composition	activation energy of diffusion (measured) [kJ/mol]
Au (for Au, 623 to 733 K)	176.9
CdS (for Cu, 673 to 1023 K)	74.5
Yb (polycrystal, γ, for Yb, 1031 to 1083 K)	121
UO2 (for Am, 1473 to 1773 K)	385.2
MgO (tracer, pO2 1 torr, for O, 1148 to 1423 K)	344
Fe (Im-3m, bcc, for C)	85.8
Mg (hcp, for Mg)	134.7
Zn (for Cu, along c, 611 to 688 K)	124